[lab-measured] ZnO (film, 1.2e+21 carriers per cm³, Al-doped, magnetron sputtered): electron mobility = 36.8 cm²/(V s)
[lab-measured] Al0.28In0.72N (film, 90 nm layer sputtered at 600 C, Hall): electron mobility = 11.4 cm²/(V s)
[lab-measured] GaN (donor density 1e16 cm-3): electron mobility = 900 cm²/(V s)
[lab-measured] InP (F-43m, zincblende, low doping, about 1e15 cm-3, 298 K): electron mobility = 4600 cm²/(V s)
[lab-measured] GaP (n-type, solution grown with excess Ga2O3 (O-doped), Hall, 1000 K): electron mobility = 12 cm²/(V s)
[lab-measured] InN (F-43m, film, 1e+20 carriers per cm³, zincblende, n-type, on GaAs): electron mobility = 220 cm²/(V s)
[lab-measured] ZnO (film, 1.1e+19 carriers per cm³, n-type, Li-implanted at 40 keV, annealed at 650 C, Hall, 298 K): electron mobility = 35.2 cm²/(V s)
[lab-measured] Bi2Te3 (2.3e+19 carriers per cm³, n-type, in the basal plane, Hall, 300 K): electron mobility = 212 cm²/(V s)